Measured properties

EuH1.86 | measured | magnetic order ferromagnetic
Na0.5CoO2 (Pmmn) | measured | magnetic order antiferromagnetic
Sr11La3Cu24O41 (chain Cu spins, ferromagnetic within chain, antiferromagnetic between chains) | measured | magnetic order antiferromagnetic
Cu2Fe2Ge4O13 | measured | magnetic order antiferromagnetic
NiMnSb (semi-Heusler) | measured | magnetic order ferromagnetic
Er (conical: ferromagnetic c-axis component, helical basal-plane component) | measured | magnetic order ferromagnetic
CaMn3V4O12 (quadruple perovskite) | measured | magnetic order antiferromagnetic
Tb (P63/mmc, hcp, moments in basal plane) | measured | magnetic order ferromagnetic
MgCu2O3 | measured | magnetic order antiferromagnetic
Yb2O3 | measured | magnetic order antiferromagnetic
Gd2O2S (hexagonal) | measured | magnetic order antiferromagnetic
PrVO3 (distorted perovskite, C-type V order) | measured | magnetic order antiferromagnetic